GdAu2 (for Gd) by measurement -> effective paramagnetic moment 8.4 μB
Cs3Cr2Cl9 (for Cr) by measurement -> effective paramagnetic moment 3.8 μB
TmSb (approximate, for Tm) by measurement -> effective paramagnetic moment 7.6 μB
Fe (approximate, from well above Curie temperature, for Fe) by measurement -> effective paramagnetic moment 3.5 μB
YbPtSb (F-43m, half-Heusler MgAgAs type, for Yb) by measurement -> effective paramagnetic moment 4.4 μB
BaCuO2.5 (powder, Curie-Weiss fit, for Cu) by measurement -> effective paramagnetic moment 0.69 μB
YbPdBi (F-43m, MgAgAs type, for Yb) by measurement -> effective paramagnetic moment 4 μB
EuNiGe3 (I4mm, polycrystal, BaNiSn3 type, for Eu) by measurement -> effective paramagnetic moment 7.7 μB
EuNiGe3 (for Eu) by measurement -> effective paramagnetic moment 7.7 μB
Sm2(SO4)3(H2O)8 (from room-temperature susceptibility, Curie law without Weiss constant, for Sm, 298 K) by measurement -> effective paramagnetic moment 1.5 μB
PrNi2As2 (HT, for Pr) by measurement -> effective paramagnetic moment 3.4 μB
GdAs (approximate, for Gd) by measurement -> effective paramagnetic moment 7.9 μB
Pd0.955Mn0.045 (polycrystal, fit up to 40 K, for Mn) by measurement -> effective paramagnetic moment 8.4 μB
Dy0.2Er0.8Al2 (average per rare-earth atom) by measurement -> effective paramagnetic moment 9.8 μB
Co3O4 (bulk, per Co2+ ion, temperature-independent susceptibility subtracted, for Co) by measurement -> effective paramagnetic moment 4.3 μB
UBe13 (Fm-3c, NaZn13 type, one of two Curie-Weiss regions, break at 200 K, for U) by measurement -> effective paramagnetic moment 3.2 μB